PuF4 (298 K) | experimental | density 6.95 g/cm³
Tb3I(SiS4)2 (calculated from X-ray cell) | experimental | density 4.858 g/cm³
CuLu3.33Pb1.5S7 (monoclinic, calculated from X-ray cell) | experimental | density 6.724 g/cm³
PbO2 (α, orthorhombic) | experimental | density 9.8 g/cm³
Co2SiO4 (Fd-3m, spinel, from X-ray cell) | experimental | density 5.174 g/cm³
Pb0.965La0.025Ti0.965Mn0.01O2.9525 (ceramic, tetragonal perovskite, 1.5% porosity, nominal composition) | experimental | density 7.87 g/cm³
CuSe (P63/mmc, klockmannite, measured density, synthetic) | experimental | density 5.99 g/cm³
Mg2Si (cubic, approximate value, 293 K) | experimental | density 2 g/cm³
Er2Ge2O7 (P41212, X-ray density) | experimental | density 6.94 g/cm³
Na2Ca4Al10Si26O72(H2O)28 (C2/m, stilbite, typical composition) | experimental | density 2.16 g/cm³
CaZnSiO4(H2O) (Cc, clinohedrite, measured specific gravity) | experimental | density 3.33 g/cm³
B4C (ceramic, 99.9% dense, sintered at 2173 K, 298 K) | experimental | density 2.52 g/cm³
SnO2 (P42/mnm, cassiterite, pure material) | experimental | density 6.99 g/cm³
SiC (P63mc, 6H, 300 K) | experimental | density 3.2154 g/cm³
SnSe | experimental | density 6.18 g/cm³
Al2O3 (R-3c, corundum) | experimental | density 3.988 g/cm³